Task: give the experimental result for AlN (ceramic, 298 to 373 K).
Answer: linear thermal expansion coefficient 3.2 10⁻⁶/K

Task: give the experimental result for UO2 (ceramic, fuel pellet).
Answer: linear thermal expansion coefficient 10.8 10⁻⁶/K

Task: give the experimental result for Pd (Fm-3m, fcc, 273 to 523 K).
Answer: linear thermal expansion coefficient 12.1 10⁻⁶/K

Q: What linear thermal expansion coefficient has been measured for Ta (273 to 373 K)?
A: 6.58 10⁻⁶/K.

Q: What linear thermal expansion coefficient has been measured for Ag (82 to 289 K)?
A: 17.04 10⁻⁶/K.

Q: What linear thermal expansion coefficient has been measured for CuInSe2 (along c, 273 K)?
A: 7.89 10⁻⁶/K.

Task: give the experimental result for ScAlMgO4 (hexagonal, in the basal plane).
Answer: linear thermal expansion coefficient 6.2 10⁻⁶/K

Task: give the experimental result for Mo (Im-3m, bcc, 298 to 2773 K).
Answer: linear thermal expansion coefficient 8 10⁻⁶/K

Q: What linear thermal expansion coefficient has been measured for U (along b, 90 K)?
A: 2.9 10⁻⁶/K.

Q: What linear thermal expansion coefficient has been measured for Si3N4 (hexagonal)?
A: 3 10⁻⁶/K.

Q: What linear thermal expansion coefficient has been measured for SiC (ceramic, sintered substrate)?
A: 3.7 10⁻⁶/K.

Q: What linear thermal expansion coefficient has been measured for InSb (500 K)?
A: 6.1 10⁻⁶/K.